Laboratory data

In the laboratory, Ca2NaHSi3O9 (pectolite, 298 K) shows a unit cell of a = 7.99 Å, b = 7.04 Å, c = 7.02 Å.